Researchers measured La (printed as specific gravity, 298 K) and found that its density is 6.1 g/cm³.